By experiment, one obtains for Os (enthalpy of atomization at 298.15 K, 298 K) a cohesive energy of 187 kcal/mol.
By experiment, one obtains for Lu (heat of sublimation) a cohesive energy of 95 kcal/mol.
By experiment, one obtains for Ne (solid) a cohesive energy of 0.52 kcal/mol.
Measurements on Te (heat of sublimation) yield a cohesive energy of 46 kcal/mol.
Measurements on Ca (enthalpy of atomization at 298.15 K, 298 K) yield a cohesive energy of 43 kcal/mol.
Measurements on Ge (sublimation enthalpy to gaseous atoms, 298 K) yield a cohesive energy of 85 kcal/mol.
By experiment, one obtains for ZnI2 (P-3m1, CdI2 type) a cohesive energy of 132 kcal/mol.
Measurements on La (heat of sublimation to monatomic gas at 298 K, 298 K) yield a cohesive energy of 103 kcal/mol.
Measurements on Ge (heat of sublimation at room temperature, 298 K) yield a cohesive energy of 85 kcal/mol.
Measurements on Yb (fcc, heat of sublimation at 25 C, 298 K) yield a cohesive energy of 36 kcal/mol.
By experiment, one obtains for Ca (enthalpy of sublimation) a cohesive energy of 42 kcal/mol.
Measurements on Ni (enthalpy of formation of the gaseous atom at 25 C, 298 K) yield a cohesive energy of 103 kcal/mol.
By experiment, one obtains for La (heat of sublimation) a cohesive energy of 102 kcal/mol.
Measurements on Ru (enthalpy of atomisation at 298 K, 298 K) yield a cohesive energy of 156 kcal/mol.
Measurements on Ir (enthalpy of atomisation at 298 K, 298 K) yield a cohesive energy of 159 kcal/mol.
Measurements on B (enthalpy of atomization at 298.15 K, 298 K) yield a cohesive energy of 133 kcal/mol.
Measurements on U (enthalpy of atomisation at 0 K, 0 K) yield a cohesive energy of 128 kcal/mol.
Measurements on Kr (solid) yield a cohesive energy of 2.5 kcal/mol.
Measurements on Cs (atomization energy of the metal) yield a cohesive energy of 19 kcal/mol.
Measurements on KCl yield a cohesive energy of 155 kcal/mol.
By experiment, one obtains for C (heat of sublimation) a cohesive energy of 170 kcal/mol.